Measured properties

formula & method & formation enthalpy [kJ/mol] \\
\hline
NiO (cubic, 298 K) & experiment & -240 \\
SiO2 (amorphous, 298 K) & experiment & -897.44 \\
Ca2Al2SiO7 (298 K) & experiment & -3987.4 \\
MoI3 & experiment & -113 \\
GeS (298.15 K) & experiment & -76.149 \\
OsO2 (tetragonal, 298 K) & experiment & -294.6 \\
P4S7 (P21/c, 298 K) & experiment & -323.3 \\
LiF (298 K) & experiment & -617 \\
Co3Sn2 (NiAs (B8), 298 K) & experiment & -56.4 \\
K2Cr2O7 & experiment & -2030 \\
MnS & experiment & -205.2 \\
Na2SeO4(H2O)10 (298.15 K) & experiment & -4013.6 \\
FeCl2(H2O)4 (monoclinic, 298 K) & experiment & -1552.3 \\
K2CO3 (298 K) & experiment & -1146 \\
Zn3As2 (298 K) & experiment & -127.3 \\
Sn (grey, 298 K) & experiment & -2.19 \\
CaZrO3 (298 K) & experiment & -1765.2 \\
Ca3Al2Si3O12 (Ia-3d, grossular, 298 K) & experiment & -6632.9 \\
Li2SO4 (monoclinic, 298 K) & experiment & -1437.2 \\
LiAlSi2O6 (β-spodumene, 298.15 K) & experiment & -3025.3 \\
UO2 & experiment & -1117 \\
Ag2CO3 & experiment & -506.09 \\
CuS (298 K) & experiment & -48.58 \\
Al2SiO5 (P-1, kyanite, 298 K) & experiment & -2593.7 \\
CuAsS (298 K) & experiment & -64.1 \\
Al2S3 (P63mc, hexagonal, 298.15 K) & experiment & -724 \\
PbSiO3 (298 K) & experiment & -1147.7 \\
Na3VO4 (298 K) & experiment & -1763.5 \\
In(OH)3 (298 K) & experiment & -895.4 \\
Ga2O3 & experiment & -1090 \\
CuO (monoclinic) & experiment & -156 \\
NaH (cubic, 298 K) & experiment & -61 \\